{"formula": "FeAl2O4 (Fd-3m, hercynite, spinel type, 13% inversion at end points, 298 to 973 K)", "source": "measured", "volume thermal expansion coefficient [10⁻⁶/K]": 25.2}
{"formula": "H2SO4(H2O) (mean over range, 81 to 195 K)", "source": "measured", "volume thermal expansion coefficient [10⁻⁶/K]": 80}
{"formula": "CdI2 (mean over range, 293 to 423 K)", "source": "measured", "volume thermal expansion coefficient [10⁻⁶/K]": 107}
{"formula": "CsI (Pm-3m, CsCl type, 298 K)", "source": "measured", "volume thermal expansion coefficient [10⁻⁶/K]": 146}
{"formula": "KMnO4 (79 to 195 K)", "source": "measured", "volume thermal expansion coefficient [10⁻⁶/K]": 170}
{"formula": "Ni (298 K)", "source": "measured", "volume thermal expansion coefficient [10⁻⁶/K]": 38.9}
{"formula": "Cd (373 K)", "source": "measured", "volume thermal expansion coefficient [10⁻⁶/K]": 91}
{"formula": "SiO2 (α-quartz, 293 to 773 K)", "source": "measured", "volume thermal expansion coefficient [10⁻⁶/K]": 51.5}
{"formula": "Ag2SO4 (195 to 288 K)", "source": "measured", "volume thermal expansion coefficient [10⁻⁶/K]": 60}
{"formula": "Ca3Al2(SiO4)3 (garnet, 1073 K)", "source": "measured", "volume thermal expansion coefficient [10⁻⁶/K]": 28}
{"formula": "Ca3Al2Si3O12 (grossular, 298 K)", "source": "measured", "volume thermal expansion coefficient [10⁻⁶/K]": 18}
{"formula": "Mg10Si3O18H4 (superhydrous phase B, atmospheric pressure)", "source": "measured", "volume thermal expansion coefficient [10⁻⁶/K]": 37.6}
{"formula": "Fe0.202Mg1.798SiO4 (olivine, 1073 K)", "source": "measured", "volume thermal expansion coefficient [10⁻⁶/K]": 39}
{"formula": "LiCl (mean over a range from 273 K)", "source": "measured", "volume thermal expansion coefficient [10⁻⁶/K]": 122}
{"formula": "SnTe (average from room temperature to melting point)", "source": "measured", "volume thermal expansion coefficient [10⁻⁶/K]": 69}
{"formula": "H2O (P63/mmc, ice Ih, 153.15 K)", "source": "measured", "volume thermal expansion coefficient [10⁻⁶/K]": 78}